Reported measurements

As measured, Nd2BaCuO5 (ceramic, microwave frequency) is found to have a static permittivity of 22.1. As measured, Ba1.7Sm4.2Ti9O26 (ceramic, microwave frequency) is found to have a static permittivity of 69.4. As measured, KVO3 (along Z) is found to have a static permittivity of 9.5. MgO (microwave, 77 K) was studied experimentally, and its static permittivity equals 9.9. Na0.46K0.04Bi0.5TiO3 (rhombohedral, poled, at 1 kHz, along [001], 298 K) was studied experimentally, and its static permittivity equals 683. As measured, TiO2 (rutile, along c, 298 K) is found to have a static permittivity of 170. BaTiO3 (ceramic, at 1 kHz, 298 K) was studied experimentally, and its static permittivity equals 1200. GaP (F-43m, zincblende, 300 K) was studied experimentally, and its static permittivity equals 11.15. NH4H2PO4 (low frequency, along c) was studied experimentally, and its static permittivity equals 15. SrSO4 (298 K) was studied experimentally, and its static permittivity equals 11.5. CsAl(SO4)2(H2O)12 (at about 10 MHz, constant stress, 293 K) was studied experimentally, and its static permittivity equals 5.5. Bi0.36Pb0.64Sc0.36Ti0.64O3 was studied experimentally, and its static permittivity equals 1000. As measured, SrSO4 (celestine, field along vibration direction of least refractive index, least principal value) is found to have a static permittivity of 8.3. As measured, Ba0.667Sr0.333TiO3 (approximate, highly temperature-sensitive, 298 K) is found to have a static permittivity of 10000. As measured, BaNd2Ti5O14 (ceramic, at 2 GHz) is found to have a static permittivity of 89. As measured, CaAl0.5Nb0.5O3 (ceramic, microwave frequency) is found to have a static permittivity of 25. As measured, BaSO4 (orthorhombic, along [100], 298 K) is found to have a static permittivity of 7.56. As measured, Ba0.80Pb0.08Ca0.12TiO3 (ceramic, poled ceramic, along poling axis (eps33)) is found to have a static permittivity of 600. As measured, Li2SO4(H2O) (monoclinic, point group 2, 22 component, neither constant stress nor constant strain, along b) is found to have a static permittivity of 10.3. CaCO3 (at 10 kHz, in the basal plane, 290 to 295 K) was studied experimentally, and its static permittivity equals 8.5. As measured, Pb(Mg0.3Nb0.6Ti0.1)O3 (film, thin film, at 1 kHz, along [001]) is found to have a static permittivity of 2800. As measured, NaBr (Fm-3m, NaCl structure, 75 K) is found to have a static permittivity of 5.89. Li3BO3 (ceramic, approximate value, microwave frequency) was studied experimentally, and its static permittivity equals 5. As measured, ZrTiO4 (ceramic, cation-disordered, at 8.25 GHz) is found to have a static permittivity of 43.1.